Task: give the experimental result for Cr (1000 K).
Answer: density 7000 kg/m³

Q: What density has been measured for Y (hexagonal)?
A: 4475 kg/m³.

Q: What density has been measured for AlN (ceramic, substrate ceramic)?
A: 3260 kg/m³.

Task: give the experimental result for H2O (P63/mmc, ice Ih, 213.15 K).
Answer: density 922.7 kg/m³

Q: What density has been measured for Cu0.9426Mn0.0574 (293 K)?
A: 8800 kg/m³.

Task: give the experimental result for Sb (373.15 K).
Answer: density 6690 kg/m³

Q: What density has been measured for Mo (1873 K)?
A: 10000 kg/m³.

Task: give the experimental result for Pb (293 K).
Answer: density 11380 kg/m³

Task: give the experimental result for Al2O3 (alpha (corundum), theoretical X-ray density).
Answer: density 3986 kg/m³

Task: give the experimental result for Lu (hcp).
Answer: density 9800 kg/m³

Task: give the experimental result for Mg (cph).
Answer: density 1740 kg/m³

Task: give the experimental result for La2Ti2O7 (P21/m).
Answer: density 5680 kg/m³

Task: give the experimental result for CuAl2O4 (Fd-3m, 293 K).
Answer: density 4532 kg/m³

Q: What density has been measured for Al (Fm-3m, fcc)?
A: 2699 kg/m³.

Q: What density has been measured for Sm2(WO4)3 (C2/c)?
A: 7230 kg/m³.

Q: What density has been measured for Pt0.8987Ir0.1013 (293 K)?
A: 21620 kg/m³.

Q: What density has been measured for Cd (273.15 K)?
A: 8620 kg/m³.

Q: What density has been measured for ZrSi2 (orthorhombic)?
A: 4880 kg/m³.

Q: What density has been measured for Am (dhcp)?
A: 13610 kg/m³.

Task: give the experimental result for Eu2Ti2O7 (Fd-3m).
Answer: density 6510 kg/m³

Q: What density has been measured for GaSb (zincblende, 298 K)?
A: 5610 kg/m³.

Q: What density has been measured for Cu?
A: 8890.8 kg/m³.

Task: give the experimental result for Ag (99.99 wt% min purity).
Answer: density 10490 kg/m³

Q: What density has been measured for Al (293 K)?
A: 2698 kg/m³.